Measured properties

composition, source, density [g/cm³]
Na6Be2O5 (tetragonal), measured, 2.4
"CuSO4(H2O)5 (P-1, chalcanthite)", measured, 2.3
"Sn4Bi2Se7 (cubic, calculated from X-ray cell)", measured, 6.6
"PbF2 (α, orthorhombic)", measured, 8.2
ThO2 (cubic), measured, 10
Zn4Si2O7(OH)2(H2O) (hemimorphite), measured, 3.4
GdBe13, measured, 3.4
"Cu (whisker, 293 K)", measured, 8.9
"Nb2O5 (TT (pseudohexagonal), 298 K)", measured, 5
"Ca3Al2(SiO4)3 (Ia-3d, grossular, pure synthetic, given as specific gravity)", measured, 3.6
"Al2(OH)4SO4(H2O)7 (aluminite, 298 K)", measured, 1.7
MgO, measured, 3.6